Measured properties

[lab-measured] HgTe (298 K): electron mobility = 25000 cm²/(V s)